Values from experiment

By experiment, one obtains for Ta3N5 a unit cell of a = 3.89 Å, b = 10.21 Å, c = 10.26 Å.
Measurements on PrOFeAs (P4/nmm, tetragonal, 175 K) yield a unit cell of a = 3.977 Å, c = 8.606 Å.
Measurements on Ti0.097Au0.903 (Fm-3m, fcc) yield a unit cell of a = 4.068 Å.
By experiment, one obtains for Sb2Se3 a unit cell of c = 11.6 Å.
By experiment, one obtains for Rh2Ge (PbCl2-like, Pbnm axis setting) a unit cell of a = 7.57 Å, b = 5.44 Å, c = 4 Å.
Measurements on GaAs yield a unit cell of a = 5.63 Å.
By experiment, one obtains for Th2Se3 (Sb2S3 type (D5_8)) a unit cell of a = 11.32 Å, b = 11.55 Å, c = 4.26 Å.
By experiment, one obtains for CuCr2Te3I (Fd-3m, spinel) a unit cell of a = 11.125 Å.
By experiment, one obtains for C25SbCl4.3 (stage 2 graphite intercalation compound, c-axis identity period (layer repeat)) a unit cell of c = 12.88 Å.
Measurements on HfC (powder) yield a unit cell of a = 4.636 Å.
Measurements on Nb0.76Ge0.24 (Pm-3n, A15, as-deposited, partly disordered) yield a unit cell of a = 5.142 Å.
By experiment, one obtains for La0.85Sr0.15FeO3 (powder, orthorhombic perovskite) a unit cell of a = 5.542 Å, b = 7.841 Å, c = 5.543 Å.
Measurements on Ba(Ca0.5Os0.5)O3 (perovskite, (NH4)3FeF6 type) yield a unit cell of a = 8.362 Å.
By experiment, one obtains for Cu2ZnSn(S0.36Se0.64)4 (film) a unit cell of a = 5.602 Å, c = 11.14 Å.
By experiment, one obtains for Mn3Al2Ge3O12 (Ia-3d, garnet) a unit cell of a = 11.896 Å.
By experiment, one obtains for MnS2 (Pa-3, pyrite, 531 K) a unit cell of a = 6.123 Å.